PbCrO4
Band gap: 2.3 eV

B2O3
Band gap: 9.0 eV

Ba5Ta4O15
Band gap: 3.9 eV

Cu2V2O7
Band gap: 2.2 eV